| Compound | Band-gap energy (eV) |
|---|---|
| NaSn0.5Fe0.5S2 | 1.5 |
| Fe2SiS4 | 1.54 |